[lab-measured] LaCrS3 (monoclinic): monoclinic angle β = 95.3 °
[lab-measured] Ca(NH4)NaP2O7(H2O)3: monoclinic angle β = 103.31 °
[lab-measured] FeSiO3 (clinoferrosilite): monoclinic angle β = 107.63 °
[lab-measured] Co2P2O7(H2O)2: monoclinic angle β = 94.77 °
[lab-measured] Li4CrSbO6: monoclinic angle β = 99.93 °
[lab-measured] GdCa4O(BO3)3: monoclinic angle β = 101.25 °
[lab-measured] Hg6Si2O7 (edgarbaileyite): monoclinic angle β = 112.07 °
[lab-measured] KMoP2O8: monoclinic angle β = 90.914 °
[lab-measured] Ba2CdFeAl2F14 (BaMnGaF7 type): monoclinic angle β = 91.73 °
[lab-measured] PdAl2Cl8: monoclinic angle β = 96.4 °
[lab-measured] CaMg2Al(SiAl3O10)(OH)2 (clintonite): monoclinic angle β = 100.3 °
[lab-measured] Fe5(PO4)3(OH)5(H2O)2 (dufrenite): monoclinic angle β = 111 °
[lab-measured] TlTbTe2 (monoclinic): monoclinic angle β = 110 °
[lab-measured] NdP3O9(H2O)5 (monoclinic): monoclinic angle β = 105.83 °
[lab-measured] Ca4Al8Si8O32(H2O)16 (gismondine): monoclinic angle β = 92.4 °
[lab-measured] PuS2 (monoclinic): monoclinic angle β = 90 °
[lab-measured] NH4SbF4: monoclinic angle β = 104.5 °
[lab-measured] Ca2.59Na1.06K0.10Al6.29Si17.71O48(H2O)15.74 (epistilbite): monoclinic angle β = 124.54 °
[lab-measured] TeI3AsF6: monoclinic angle β = 100.91 °
[lab-measured] TmP5O14 (type II): monoclinic angle β = 91.26 °
[lab-measured] Fe3(PO4)2 (graftonite): monoclinic angle β = 99.36 °
[lab-measured] Al13Fe4 (λ): monoclinic angle β = 107.69 °
[lab-measured] LiAlSi4O10 (petalite, monoclinic): monoclinic angle β = 105.9 °
[lab-measured] CuK4(P3O9)2(H2O)4: monoclinic angle β = 96.51 °
[lab-measured] Mn2Fe(CN)6(H2O)8 (monoclinic): monoclinic angle β = 98.5 °
[lab-measured] Se (β-monoclinic): monoclinic angle β = 93.13 °
[lab-measured] NaAl(AsO4)F (durangite, monoclinic, first of two samples): monoclinic angle β = 115.34 °
[lab-measured] Cu5Si6O17(H2O)7 (gilalite): monoclinic angle β = 90 °
[lab-measured] BiSbO4 (β-Sb2O4 type (monoclinic), axes may be relabelled to match related structures): monoclinic angle β = 101 °
[lab-measured] K2S2O5 (K0_1 type): monoclinic angle β = 102.8 °
[lab-measured] ZnP2 (black, monoclinic): monoclinic angle β = 102 °
[lab-measured] TiS3 (monoclinic): monoclinic angle β = 97.5 °